[experimental] SrFe2As2 (ThCr2Si2 type): Néel temperature = 205 K
[experimental] LiFeO2 (γ (Q_I), tetragonal, ordered): Néel temperature = 315 K